Experimental results

[measured] BaFeO4: Néel temperature = 10 K
[measured] GdNi2B2C: Néel temperature = 19.5 K
[measured] Mn0.227Pd0.773: Néel temperature = 205 K
[measured] Er3Cu4Si4 (powder, Er(2d) sublattice): Néel temperature = 14 K
[measured] Ca2RuO4: Néel temperature = 113 K
[measured] NaFe3(SO4)2(OH)6 (jarosite): Néel temperature = 61.5 K
[measured] Ho (hexagonal, two layers per cell, approximate, onset of helical order): Néel temperature = 131 K
[measured] Na2Co3(OH)2(VO4)2 (C2/m): Néel temperature = 4.4 K
[measured] Cr99.534Fe0.466 (0.5 wt% Fe): Néel temperature = 300 K
[measured] SrMn3P4O14 (P21/c, powder, onset of incommensurate-type order, second transition at lower temperature): Néel temperature = 2.2 K
[measured] Cr0.606Co0.452Sb: Néel temperature = 450 K
[measured] Cs2MnCl4 (I4/mmm, tetragonal): Néel temperature = 52 K
[measured] MnSi: Néel temperature = 29 K
[measured] Fe0.5Ni0.27Mn0.23 (fcc): Néel temperature = 160 K
[measured] Fe0.5Co0.5Si (P213, B20, helimagnetic ordering): Néel temperature = 36 K
[measured] NaFe3(SO4)2(OH)6 (R-3m, jarosite, upper of two transitions): Néel temperature = 62 K